Task: give the experimental result for Sr14Pb5Ge11Se44 (hexagonal, calculated from X-ray cell).
Answer: density 5.2 g/cm³

Q: What density has been measured for Zn5(CO3)2(OH)6 (C2/m, hydrozincite, measured specific gravity)?
A: 4 g/cm³.

Task: give the experimental result for CaSO4(H2O)2 (gypsum, specific gravity, rounded).
Answer: density 2.3 g/cm³

Q: What density has been measured for B (α, 298 K)?
A: 2.5 g/cm³.